BaTiO3 (bulk) was studied experimentally, and its band gap equals 3.4 eV. Cu3AsS4 (orthorhombic, photoelectric, 77 K) was studied experimentally, and its band gap equals 1.5 eV.